Reported measurements

- C (diamond, donor, for N): defect level below the conduction band (experimental) 1.7 eV
- Si (donor, optical ionization energy, for Mg): defect level below the conduction band (experimental) 0.107 eV
- SiC (P63mc, 6H, acceptor (-/0), one of two values for inequivalent levels, for V): defect level below the conduction band (experimental) 0.72 eV
- ZnO (acceptor, Cu on Zn site, ground state, for Cu): defect level below the conduction band (experimental) 0.2 eV